{"formula": "Bi (from heat capacity near T = half theta, calorimetric)", "source": "measured", "Debye temperature [K]": 120}
{"formula": "CsBr (Pm-3m)", "source": "measured", "Debye temperature [K]": 145}
{"formula": "Bi (from specific heat at T near half the Debye temperature, calorimetric)", "source": "measured", "Debye temperature [K]": 120}
{"formula": "CsAu (Pm-3m, CsCl type, from Moessbauer data, at 1 bar)", "source": "measured", "Debye temperature [K]": 72}
{"formula": "Cu (from heat capacity at T, calorimetric, 80.32 K)", "source": "measured", "Debye temperature [K]": 317}
{"formula": "Re (resistivity)", "source": "measured", "Debye temperature [K]": 280}
{"formula": "B6As (elastic)", "source": "measured", "Debye temperature [K]": 940}
{"formula": "Fe", "source": "measured", "Debye temperature [K]": 467}
{"formula": "Ag (calorimetric, 0 to 4.25 K)", "source": "measured", "Debye temperature [K]": 225.3}
{"formula": "NaI (from elastic constants, elastic)", "source": "measured", "Debye temperature [K]": 157}
{"formula": "La (from liquid-helium-range heat capacity, calorimetric)", "source": "measured", "Debye temperature [K]": 142}
{"formula": "Ti0.65Nb0.35 (read from smoothed curve through measured data, calorimetric)", "source": "measured", "Debye temperature [K]": 222}